Experimental results

## Te (along c, 200 K)
Experimental results
linear thermal expansion coefficient: -2.3 10⁻⁶/K

## Ag (800 K)
Experimental results
linear thermal expansion coefficient: 23 10⁻⁶/K

## UAl3 (1000 K)
Experimental results
linear thermal expansion coefficient: 17 10⁻⁶/K

## V1.94Cr0.06O3 (along c)
Experimental results
linear thermal expansion coefficient: 4 10⁻⁶/K

## Zn (P63/mmc, polycrystal, hcp, 293 to 573 K)
Experimental results
linear thermal expansion coefficient: 34 10⁻⁶/K

## Cu (110 to 293 K)
Experimental results
linear thermal expansion coefficient: 16 10⁻⁶/K

## Be (hexagonal, 293 K)
Experimental results
linear thermal expansion coefficient: 11 10⁻⁶/K

## Fe (293 to 473 K)
Experimental results
linear thermal expansion coefficient: 13 10⁻⁶/K

## Al2O3 (ceramic, 99+% alumina, sintered, 298 to 1072 K)
Experimental results
linear thermal expansion coefficient: 8.1 10⁻⁶/K

## Al2(MoO4)3 (P21/c, ceramic, monoclinic, 300 to 473 K)
Experimental results
linear thermal expansion coefficient: 8.7 10⁻⁶/K

## BaSmCo1.9Fe0.1O6 (double perovskite, oxygen-deficient (O6-delta), high-temperature range, may include chemical expansion, 773 to 1373 K)
Experimental results
linear thermal expansion coefficient: 21 10⁻⁶/K

## Ba (Im-3m, BCC, 298 K)
Experimental results
linear thermal expansion coefficient: 21 10⁻⁶/K

## Nb (Im-3m, bcc, 1673 K)
Experimental results
linear thermal expansion coefficient: 9.4 10⁻⁶/K

## KNiF3 (cubic, from smoothed lattice parameters, 295.6 K)
Experimental results
linear thermal expansion coefficient: 18 10⁻⁶/K

## SrTiO3
Experimental results
linear thermal expansion coefficient: 8.8 10⁻⁶/K

## Au0.798Pt0.202 (composition converted from wt%, 1073 K)
Experimental results
linear thermal expansion coefficient: 15 10⁻⁶/K

## SiO2 (film, approximate, thermal oxide)
Experimental results
linear thermal expansion coefficient: 0.35 10⁻⁶/K

## CaO
Experimental results
linear thermal expansion coefficient: 13 10⁻⁶/K

## Sn (298 K)
Experimental results
linear thermal expansion coefficient: 21 10⁻⁶/K

## Pb
Experimental results
linear thermal expansion coefficient: 30 10⁻⁶/K

## Cr (293 to 673 K)
Experimental results
linear thermal expansion coefficient: 8.4 10⁻⁶/K

## Zn (P63/mmc, hcp, average over directions)
Experimental results
linear thermal expansion coefficient: 30 10⁻⁶/K

## Ta (mean up to 100 C)
Experimental results
linear thermal expansion coefficient: 6.7 10⁻⁶/K

## Sr8Ga16Ge30 (Pm-3n, type-I clathrate, 20 to 300 K)
Experimental results
linear thermal expansion coefficient: 12 10⁻⁶/K

## Lu2(MoO4)3 (orthorhombic, 473 to 1073 K)
Experimental results
linear thermal expansion coefficient: -5.7 10⁻⁶/K

## Al2SiO5 (sillimanite, along a, 298 to 1073 K)
Experimental results
linear thermal expansion coefficient: 1.6 10⁻⁶/K

## Cr2GeC (along a)
Experimental results
linear thermal expansion coefficient: 13 10⁻⁶/K

## CdSe (hexagonal, in the basal plane)
Experimental results
linear thermal expansion coefficient: 4.9 10⁻⁶/K

## Al2O3 (polycrystal, 200 K)
Experimental results
linear thermal expansion coefficient: 3.3 10⁻⁶/K

## ZrW2O8 (α)
Experimental results
linear thermal expansion coefficient: -8.8 10⁻⁶/K

## W (373 K)
Experimental results
linear thermal expansion coefficient: 4.5 10⁻⁶/K

## TaB2 (293 to 1923 K)
Experimental results
linear thermal expansion coefficient: 8.4 10⁻⁶/K